[experimental] ZnS (F-43m, 3C): band gap = 3.82 eV
[experimental] TlSe (I4/mcm, tetragonal): band gap = 0.7 eV
[experimental] AlAs (F-43m, zincblende, 300 K): band gap = 2.13 eV
[experimental] LaMnAsO (approximate): band gap = 1.0 eV
[experimental] BN (h-BN, approximate): band gap = 5.9 eV
[experimental] Cu2ZnGeS4 (orthorhombic): band gap = 2.1 eV
[experimental] Pb0.99Mn0.01Se (Fm-3m, NaCl type, direct, optical absorption, 300 K): band gap = 0.32 eV
[experimental] BiYWO6: band gap = 2.7 eV
[experimental] Ga0.525In0.475P (film, direct, spontaneously ordered along [111], PL peak energy, photoluminescence peak, 298 K): band gap = 1.86 eV
[experimental] AlN: band gap = 6.04 eV
[experimental] TiO2 (amorphous, film, anodic oxide on Ti): band gap = 3.4 eV
[experimental] Cu2O (cubic): band gap = 2.1 eV
[experimental] In0.52Al0.48As (film, undoped MBE layer, from PL peak wavelength, photoluminescence peak): band gap = 1.45 eV
[experimental] La2S3: band gap = 2.7 eV
[experimental] Nb2O5 (amorphous, film, photoconductivity spectra): band gap = 3.9 eV
[experimental] GaSb (F-43m, zincblende, 300 K): band gap = 0.75 eV
[experimental] In2O3: band gap = 2.61 eV
[experimental] SrTiO3 (cubic perovskite, stated as direct at zone centre): band gap = 3.3 eV
[experimental] AlSb (indirect, 0 K): band gap = 1.6 eV
[experimental] CdTe (F-43m, zinc blende, 298 K): band gap = 1.47 eV
[experimental] GaN (P63mc, wurtzite, direct, approximate, near liquid helium temperature, reflectance, 4.2 K): band gap = 3.47 eV
[experimental] Al2O3: band gap = 9.5 eV
[experimental] Y2O3 (Eu-activated phosphor): band gap = 5.6 eV
[experimental] GdB66 (electrical conductivity): band gap = 0.87 eV